formula & method & unit cell \\
\hline
Na2Ca2(Al2Si3O10)3(H2O)8 (mesolite) & experiment & b = 6.55 Å, c = 18.48 Å \\
ThMn12 (I4/mmm, ThMn12 type) & experiment & a = 8.7 Å, c = 5 Å \\